Measured properties

| composition | unit cell, experimental |
|---|---|
| WSe2 (2H) | a = 3.286 Å |
| PdF4 (tetragonal cell) | a = 6.585 Å |